Measured properties

Researchers measured GdVO4 (I41/amd, zircon) and found that its melting point is 1780 °C. Researchers measured B10H14 and found that its melting point is 99 °C. Researchers measured Sr4OI6 and found that its melting point is 675 °C. When SnI2 (C2/m) is measured, the melting point is 320 °C. Researchers measured Cr2O3 and found that its melting point is 2260 °C. When Al2Te3 is measured, the melting point is 900 °C. When AgNO3 is measured, the melting point is 209 °C. Researchers measured Ca2Mg2Al28O46 and found that its melting point is 1760 °C. Researchers measured Li2Al2Si8O20 and found that its melting point is 1400 °C. When Ag3.95Ba4Ge2Te9 (orthorhombic) is measured, the melting point is 728 °C. Researchers measured WC (incongruent, peritectic) and found that its melting point is 2780 °C. When Pb5Sb4S11 (incongruent) is measured, the melting point is 642 °C. Researchers measured Ca(PO3)2 and found that its melting point is 968 °C. When CaAl2Si2O8 is measured, the melting point is 1550 °C. When Mo2B5 (incongruent) is measured, the melting point is 2200 °C. Researchers measured LaI3 and found that its melting point is 778 °C.